| formula | Curie temperature [°C], lab-measured |
|---|---|
| Pt0.852Co0.148 (5 wt% Co alloy) | 50 |